Laboratory data

## RbGdSiS4 (orthorhombic)
Lab-measured results
unit cell: a = 6.375 Å, b = 6.624 Å, c = 16.982 Å

## Cu0.5Fe0.5Rh2S4 (Fd-3m, spinel)
Lab-measured results
unit cell: a = 9.85 Å

## (SnSe)1.16(NbSe2)1 (orthorhombic misfit layer compound, SnSe sublattice)
Lab-measured results
unit cell: b = 5.97 Å, c = 12.282 Å

## Ti0.31Cr0.49V0.20H0.5 (powder, bcc, desorption cycle, residual hydrogen)
Lab-measured results
unit cell: a = 3.111 Å